Measurements on Fe (Fm-3m, γ (fcc), for H) yield an activation energy of diffusion of 50 kJ/mol.
Measurements on Mg1.8Fe0.2SiO4 (olivine, interdiffusion, cation exchange with basalt, oxygen pressure 1e-9 MPa, for Ca, along c, 1493 to 1623 K) yield an activation energy of diffusion of 176 kJ/mol.